Q: What activation energy of diffusion has been measured for Cu (fcc, for Cu)?
A: 50.4 kcal/mol.